By experiment, one obtains for Na0.8Ca2.82Al5.6Si10.4O32(H2O)12.08 (I-4m2, powder, garronite) a unit cell of a = 9.927 Å, c = 10.303 Å.
By experiment, one obtains for Pb5SO8 (monoclinic) a unit cell of b = 11.662 Å.
Measurements on Sr10(ReO5)6Br2 (apatite) yield a unit cell of a = 7.434 Å, b = 18.478 Å, c = 10.576 Å.
Measurements on Al2BeO4 (chrysoberyl, Pmcn setting) yield a unit cell of a = 5.47 Å, b = 4.42 Å, c = 9.39 Å.
Measurements on Fe (γ, 1183 K) yield a unit cell of a = 3.647 Å.
By experiment, one obtains for La2O3 (hexagonal, precipitate in Ti alloy) a unit cell of a = 3.938 Å, c = 6.136 Å.
By experiment, one obtains for Na5Mo(CN)7(H2O)10 a unit cell of a = 16.527 Å, b = 8.355 Å, c = 8.324 Å.
Measurements on OsAsS (arsenopyrite type, 298 K) yield a unit cell of b = 5.92 Å.
Measurements on AuCu3 (Pm-3m, AuCu3 I type (L1_2)) yield a unit cell of a = 3.749 Å.
By experiment, one obtains for SiO2 (γ-tridymite (orthorhombic)) a unit cell of a = 8.74 Å, b = 5.04 Å, c = 8.24 Å.
By experiment, one obtains for Zn1.18V1.82O4 (Fd-3m, spinel) a unit cell of a = 8.406 Å.
By experiment, one obtains for (XeF)(Sb2F11) a unit cell of a = 8.07 Å, b = 9.55 Å, c = 7.33 Å.
By experiment, one obtains for TlMo6O17 a unit cell of c = 14.03 Å.
Measurements on FeTiO3 (ilmenite) yield a unit cell of a = 5.093 Å, c = 14.055 Å.
By experiment, one obtains for TlBa2Ca2Cu3O9 (Tl-1223) a unit cell of c = 15.9 Å.
By experiment, one obtains for (NH4)(VO2)(HPO4) (α) a unit cell of a = 6.83 Å, b = 9.233 Å, c = 8.817 Å.
Measurements on BaTb0.5Nb0.5O3 (perovskite, cubic or pseudocubic cell) yield a unit cell of a = 4.229 Å.
By experiment, one obtains for Tl2Ba2CuO6 (I4/mmm, tetragonal Tl-2201, 298 K) a unit cell of a = 3.866 Å, c = 23.239 Å.
By experiment, one obtains for HgBa2CuO4 (tetragonal) a unit cell of a = 3.86 Å, c = 9.5 Å.
By experiment, one obtains for HfSe2 (P-3m1, C6) a unit cell of a = 3.733 Å, c = 6.146 Å.
By experiment, one obtains for ZnFe2O4 (Fd-3m, spinel) a unit cell of a = 8.434 Å.
By experiment, one obtains for NaMnTe2 (P3m1) a unit cell of a = 4.563 Å, c = 7.542 Å.
Measurements on Ho2Rh3Ge5 (Lu2Co3Si5 type) yield a unit cell of a = 9.93 Å, b = 11.976 Å, c = 5.813 Å.
Measurements on PbI2 yield a unit cell of a = 4.54 Å.